LaPtBN is a metal (Eg = 0 eV). TaN is a metal (Eg = 0 eV).